Task: give the experimental result for NiWO4.
Answer: melting point 1270 °C

Task: give the experimental result for H2 (solid, approximate).
Answer: melting point -259 °C

Q: What melting point has been measured for Fe2B (I4/mcm, CuAl2 type)?
A: 1389 °C.

Task: give the experimental result for Sr2SnS5 (orthorhombic, incongruent).
Answer: melting point 908 °C

Q: What melting point has been measured for SbI3?
A: 171 °C.

Q: What melting point has been measured for Na3CrCl6?
A: 620 °C.

Q: What melting point has been measured for ThC (cubic)?
A: 2500 °C.

Q: What melting point has been measured for Rb3ScF6?
A: 1120 °C.

Task: give the experimental result for Se (hexagonal (grey)).
Answer: melting point 217 °C

Task: give the experimental result for Tl.
Answer: melting point 303 °C

Task: give the experimental result for Cs2WCl7.
Answer: melting point 748 °C

Task: give the experimental result for Gd.
Answer: melting point 1306 °C